Reported measurements

Experiment gives YB6 (Pm-3m, CaB6 type) a unit cell of a = 4.1 Å.
Experiment gives V3Pt (Pm-3n, Cr3Si type) a unit cell of a = 4.81 Å.
Experiments find that GdMnO3 (orthorhombic) has a unit cell of a = 5.31 Å.
Experiments find that LaZn11 (body-centred tetragonal) has a unit cell of a = 10.68 Å, c = 6.87 Å.
Experiments find that CsCd4Ga5Te12 (hexagonal) has a unit cell of a = 15.47 Å, c = 10.53 Å.
Experiments find that Ba(ClO4)2(H2O)3 has a unit cell of a = 7.29 Å.
Experiment gives KAuCl4 (monoclinic) a unit cell of a = 8.67 Å, b = 6.39 Å, c = 12.27 Å.
Experiments find that NaMg2Al(Al2Si2O10)(OH)2 (preiswerkite-1Md) has a unit cell of a = 5.23 Å, b = 9.05 Å, c = 9.8 Å.
Experiments find that SmNi4B (P6/mmm, 298 K) has a unit cell of a = 5.03 Å.
Experiments find that TlMo6O17 (P-3m1, trigonal) has a unit cell of a = 5.56 Å, c = 14.03 Å.
Experiments find that CsFe(SO4)2(H2O)12 (Pa-3, β-alum) has a unit cell of a = 12.45 Å.
Experiment gives SrSO3 (orthorhombic) a unit cell of a = 5.27 Å, b = 12.16 Å, c = 4.42 Å.